Tl3Y is a metal (Eg = 0 eV).

The accepted value for the bandgap of Cu3YTe3 is around 0.72 eV.